Measurements on Re (film, maximum reported for thin films) yield a superconducting temperature of 7 K. By experiment, one obtains for NbC0.87 (quenched from 1600 K, approximate) a superconducting temperature of 4 K.